Experimental results

According to lab measurements, MnO (at 589 nm, manganosite) has a refractive index of 2.19.

According to lab measurements, P4O10 (298 K) has a refractive index of 1.469.

According to lab measurements, Al2O3 (R-3c, at 589 nm, corundum, single value for birefringent mineral) has a refractive index of 1.765.

According to lab measurements, Li2SO4(H2O) (at 404.7 nm, middle principal value, 298 K) has a refractive index of 1.4876.